Experimental results

- Na3UF7 (tetragonal): unit cell (experimental) a = 5.45 Å
- TiTe2 (hexagonal): unit cell (experimental) a = 3.77 Å, c = 6.49 Å
- TiO2 (brookite): unit cell (experimental) a = 5.45 Å, b = 9.18 Å, c = 5.15 Å
- Ag1.55Cu0.45S (jalpaite (III), tetragonal, 298 K): unit cell (experimental) a = 8.673 Å, c = 11.756 Å
- Mg2Ge: unit cell (experimental) a = 6.39 Å
- YAlO3 (Pbnm setting): unit cell (experimental) a = 5.176 Å, b = 5.307 Å, c = 7.355 Å
- CaI2(H2O)6 (J1_3 type): unit cell (experimental) a = 8.4 Å, c = 4.26 Å
- FeOOH (feroxyhite (δ), hexagonal): unit cell (experimental) a = 2.95 Å, c = 4.56 Å